Experimental results

| composition | formation enthalpy [kcal/mol], measured |
|---|---|
| KCl (from solid metal and gaseous halogen) | -104 |
| Cs2NpCl6 (298 K) | -468 |
| Fe2C (298 K) | 4.9 |
| V3Si (Pm-3n, A15, 298 K) | -37 |